Measured properties

compound	surface energy (experimental) [J/m²]
SiO2 ((10-10) face, quartz)	1
LiF ((100) face, in vacuum or inert atmosphere, 298 K)	0.34
MgO (298 K)	1.2
MgO ((001) face, extrapolated to 0 K, 0 K)	1.2
CaF2 (Fm-3m, (111) face, fluorite, cracked and tested in liquid nitrogen)	0.45
CaCO3 ((1010) face, in vacuo or inert atmosphere, 298 K)	0.23